composition & method & heat capacity [cal/(mol K)] \\
\hline
LiCl(H2O) (mean over temperature range, 279 to 360 K) & experiment & 24 \\
Fe (mean between 0 and 100 C, 273 to 373 K) & experiment & 6.1 \\
Ag2O (298.15 K) & experiment & 16 \\
Pb2SiO4 (298 K) & experiment & 33 \\